Measured properties

formula, source, melting point [°C]
Si, experimental, 1420
CaAl2Si2O8 (anorthite), experimental, 1550
ThO2 (cubic), experimental, 3350
Cr (bcc), experimental, 1900
CaCN2, experimental, 1300
"InP (under phosphorus dissociation pressure, 27.5 atm)", experimental, 1060
CuCl, experimental, 432
CrB, experimental, 2060
Cu (cubic), experimental, 1080
ZrN (cubic), experimental, 2980
SrBi2O4 (incongruent), experimental, 940
"Ca3SiO5 (incongruent, to CaO and liquid)", experimental, 2070
GeI4, experimental, 146
WCl6, experimental, 292
Zn (commercially pure), experimental, 419
(XeF2)2VF5 (incongruent), experimental, 44
PbSeO4 (incongruent), experimental, 715
V (>99% purity), experimental, 1910
"NiSi2 (β, incongruent)", experimental, 993
"V (Im-3m, bcc)", experimental, 1910
Yb (bcc), experimental, 819
TaC, experimental, 3700
CaO, experimental, 2900
"TiO2 (P42/mnm, rutile)", experimental, 1830
"Fe0.947O (wüstite, in equilibrium with iron)", experimental, 1380
PbGeO3 (congruent), experimental, 795
FeBr2, experimental, 691
"LiF (Fm-3m, NaCl structure)", experimental, 845
LiCl(H2O), experimental, 94
Fe2SiO4 (fayalite), experimental, 1210
NH3OHI, experimental, 83
MgTi2O5, experimental, 1650